Laboratory data

Measurements on YbS (Fm-3m) yield a zone-centre TO phonon of 199 cm⁻¹.
By experiment, one obtains for GaN (P63mc, film, wurtzite, A1, 400 um HVPE layer on sapphire, near the interface, 4.2 K) a zone-centre TO phonon of 534 cm⁻¹.
By experiment, one obtains for InN (P63mc, film, wurtzite, A1, 298 K) a zone-centre TO phonon of 448 cm⁻¹.
By experiment, one obtains for InAs (F-43m, zincblende, 298 K) a zone-centre TO phonon of 215 cm⁻¹.
Measurements on SiC yield a zone-centre TO phonon of 793.1 cm⁻¹.
Measurements on Cd0.04Zn0.96Te (gap mode of Cd, not main mode, 293 K) yield a zone-centre TO phonon of 154 cm⁻¹.
Measurements on CdS (P63mc, wurtzite, A1 (E parallel to c)) yield a zone-centre TO phonon of 228 cm⁻¹.
By experiment, one obtains for Si (calibration standard band position) a zone-centre TO phonon of 520.3 cm⁻¹.
By experiment, one obtains for C (Fd-3m, diamond, natural diamond) a zone-centre TO phonon of 1333 cm⁻¹.
By experiment, one obtains for GaN (A1) a zone-centre TO phonon of 531.8 cm⁻¹.
By experiment, one obtains for AgI (β, E1, 80 K) a zone-centre TO phonon of 106 cm⁻¹.
Measurements on LiF (Fm-3m, film, NaCl structure, 200 K) yield a zone-centre TO phonon of 310 cm⁻¹.
By experiment, one obtains for CdF2 (Fm-3m, fluorite, 80 K) a zone-centre TO phonon of 224 cm⁻¹.
Measurements on Si (Fd-3m, diamond, degenerate TO and LO, 110 K) yield a zone-centre TO phonon of 521 cm⁻¹.
Measurements on GaAs (approximate) yield a zone-centre TO phonon of 268 cm⁻¹.
Measurements on TlCl (Pm-3m, CsCl type) yield a zone-centre TO phonon of 63.02 cm⁻¹.
Measurements on GaP (300 K) yield a zone-centre TO phonon of 365.5 cm⁻¹.
Measurements on KBr (Fm-3m, film, NaCl structure, 200 K) yield a zone-centre TO phonon of 118 cm⁻¹.
Measurements on KF (low temperature) yield a zone-centre TO phonon of 202 cm⁻¹.
By experiment, one obtains for Si (film, diamond, heavily phosphorus-doped polycrystalline film, about 250 nm) a zone-centre TO phonon of 520.5 cm⁻¹.
By experiment, one obtains for SrF2 (300 K) a zone-centre TO phonon of 213 cm⁻¹.
Measurements on KCl (Fm-3m, NaCl type) yield a zone-centre TO phonon of 142 cm⁻¹.
By experiment, one obtains for RbF a zone-centre TO phonon of 156 cm⁻¹.
Measurements on CdS (P63mc, wurtzite, E1) yield a zone-centre TO phonon of 243 cm⁻¹.
By experiment, one obtains for CsI a zone-centre TO phonon of 63.71 cm⁻¹.
Measurements on InAs (F-43m, zincblende) yield a zone-centre TO phonon of 217 cm⁻¹.
Measurements on NaBr (Fm-3m, NaCl type) yield a zone-centre TO phonon of 134 cm⁻¹.
Measurements on NaBr yield a zone-centre TO phonon of 135 cm⁻¹.
Measurements on In0.53Ga0.47As (F-43m, film, zincblende, InAs-type mode) yield a zone-centre TO phonon of 226 cm⁻¹.
By experiment, one obtains for InP (semi-insulating, Fe-doped, 298 K) a zone-centre TO phonon of 303.7 cm⁻¹.
By experiment, one obtains for In0.38Ga0.62As (F-43m, film, zincblende, GaAs-type mode, 298 K) a zone-centre TO phonon of 266 cm⁻¹.
Measurements on ZnO (P63mc, wurtzite, A1) yield a zone-centre TO phonon of 380 cm⁻¹.